compound	volume thermal expansion coefficient (measured) [10⁻⁶/K]
H2O (ice, 253 K)	149
Pb0.8La0.2TiO3 (powder, tetragonal perovskite, mean, approximate composition, 298 to 403 K)	-1.1
Fe (ferrite (bcc), mean coefficient)	43.5
ZnS (P63mc, wurtzite, 300 K)	19